Measured properties

When TbFe10Si2 (I4/mmm, ThMn12 type, 293 K) is measured, the saturation moment per atom is 0.82 μB. Researchers measured Gd3Co11B4 (P6/mmm) and found that its saturation moment per atom is 0.63 μB. When Lu2Co17 (spontaneous moment per formula unit) is measured, the saturation moment per atom is 1.4 μB. Researchers measured Au2MnZn (B2) and found that its saturation moment per atom is 1.1 μB. Researchers measured Fe (from saturation magnetization at 0 K, 0 K) and found that its saturation moment per atom is 2.2 μB. When Mn2.1Sn0.9O4 (Fd-3m, spinel) is measured, the saturation moment per atom is 0.056 μB. When Tm (field-induced ferromagnetic state, low temperature, along c) is measured, the saturation moment per atom is 7.1 μB. When CoFe2O4 (spinel) is measured, the saturation moment per atom is 0.47 μB. Researchers measured Co2CrAl (film, Heusler, epitaxial film) and found that its saturation moment per atom is 0.33 μB. When Ni0.963Si0.037 is measured, the saturation moment per atom is 0.48 μB. Researchers measured GdOs2 (P63/mmc, MgZn2 type, 0 K) and found that its saturation moment per atom is 2.2 μB. Researchers measured Fe0.48Rh0.52 (ferromagnetic phase, extrapolated to 27 C, 300 K) and found that its saturation moment per atom is 1.7 μB. When La0.60Sr0.40MnO3 (perovskite, maximum field 2 T, 10 K) is measured, the saturation moment per atom is 0.64 μB. When MnFe2O4 (Fd-3m, spinel, equals magnetisation extrapolated to 0 K) is measured, the saturation moment per atom is 0.66 μB. When GdFe0.4Mn1.6 (Fd-3m, powder, C15 (MgCu2 type), 4.2 K) is measured, the saturation moment per atom is 1.7 μB. Researchers measured CuFe2O4 (annealed at 360 °C, 0 K) and found that its saturation moment per atom is 0.19 μB. Researchers measured Co0.1Ni0.6Fe2.3O4 (Fd-3m, spinel, 10 K) and found that its saturation moment per atom is 0.42 μB. When Ni (given as unpaired electrons per atom) is measured, the saturation moment per atom is 0.6 μB. When Co2CrAl (approximate value, sample possibly site-disordered) is measured, the saturation moment per atom is 0.33 μB. When Ni0.966Au0.034 is measured, the saturation moment per atom is 0.58 μB. Researchers measured Fe0.722Mn0.034Al0.244 (Fm-3m, DO3, ordered alloy) and found that its saturation moment per atom is 1.1 μB. Researchers measured Ni (approximate value) and found that its saturation moment per atom is 0.6 μB. Researchers measured GdRu2 (P63/mmc, C14) and found that its saturation moment per atom is 2.1 μB. When Er3Co11B4 (at 14 T, 4.2 K) is measured, the saturation moment per atom is 0.79 μB. Researchers measured BaNiFe17O27 (P63/mmc, W-type hexagonal ferrite, 0 K) and found that its saturation moment per atom is 0.48 μB. Researchers measured MnFe2O4 (Fd-3m, ceramic, spinel, extrapolated to 0 K, fired at 1330 C in CO2/H2 = 100, 0 K) and found that its saturation moment per atom is 0.67 μB. When Ni (Fm-3m, fcc, from saturation magnetization extrapolated to 0 K, 0 K) is measured, the saturation moment per atom is 0.6 μB. When Er3Fe5O12 (Ia-3d, garnet, spontaneous moment extrapolated to 0 K, 0 K) is measured, the saturation moment per atom is 0.58 μB. When PrCo4B (P6/mmm) is measured, the saturation moment per atom is 0.9 μB. Researchers measured ErCo11Ti (I4/mmm, ThMn12 type, 293 K) and found that its saturation moment per atom is 0.98 μB. When HoIr2 (Fd-3m, MgCu2 type, 0 K) is measured, the saturation moment per atom is 2.5 μB. When GdNi4B is measured, the saturation moment per atom is 1.2 μB.